Measured properties

HfO2 (with Si) by measurement -> size of the conduction band offset 1.4 eV
ZnTe ((110) face, crystalline ZnTe on GaSb(110), with GaSb, ZnTe's edge is higher) by measurement -> size of the conduction band offset 1.25 eV
SiO2 (with Si, SiO2's edge is higher) by measurement -> size of the conduction band offset 3.13 eV
Yb2O3 (film, with Si, Yb2O3's edge is higher) by measurement -> size of the conduction band offset 2.1 eV
SiO2 (amorphous, film, PEALD SiO2 deposited at 300 °C, with Ga2O3, SiO2's edge is higher) by measurement -> size of the conduction band offset 3.63 eV
GaSb ((110) face, amorphous Ge on GaSb(110), staggered gaps, with Ge) by measurement -> size of the conduction band offset 0.2 eV
Ge (n-Ge on p-GaAs heterojunction, with GaAs) by measurement -> size of the conduction band offset 0.17 eV
ZnSe (amorphous Si on cleaved ZnSe, with Si, ZnSe's edge is higher) by measurement -> size of the conduction band offset 0.22 eV
Si (average, amorphous or crystalline overlayers on (111), with Ge) by measurement -> size of the conduction band offset 0.16 eV
In0.54Al0.46As (type II alignment, with InP) by measurement -> size of the conduction band offset 0.35 eV
ZnSe (amorphous Si on cleaved ZnSe, with Si) by measurement -> size of the conduction band offset 0.22 eV
Lu2O3 (film, ALD film on silicon, with Si) by measurement -> size of the conduction band offset 2.1 eV
Si (amorphous gate oxide on Si, with SiO2, SiO2's edge is higher) by measurement -> size of the conduction band offset 3.1 eV
ZrO2 (film, with Si, ZrO2's edge is higher) by measurement -> size of the conduction band offset 1.76 eV
CdTe (zincblende, strained quantum well, approximate, with MnTe, MnTe's edge is higher) by measurement -> size of the conduction band offset 1.28 eV
In0.5Ga0.5As (n-P heterojunction, with GaSb0.72As0.28) by measurement -> size of the conduction band offset 0.48 eV
Cu2O (film, annealed at 523 K, with CuO, Cu2O's edge is higher) by measurement -> size of the conduction band offset 0.8 eV
HfO2 (film, oxide grown by MBE, with Ge, HfO2's edge is higher) by measurement -> size of the conduction band offset 2.2 eV
ZnSnP2 (staggered gaps, with GaAs, GaAs's edge is higher) by measurement -> size of the conduction band offset 0.03 eV
InN (with Ga2O3) by measurement -> size of the conduction band offset 3.35 eV
ZrO2 (film, ZrO2 by atomic layer deposition, with GaN, ZrO2's edge is higher) by measurement -> size of the conduction band offset 1.2 eV